Laboratory data

- Al2SiO5 (sillimanite, 298 to 1273 K): volume thermal expansion coefficient (experimental) 13 10⁻⁶/K
- Bi (polycrystal, 90 to 288 K): volume thermal expansion coefficient (experimental) 39 10⁻⁶/K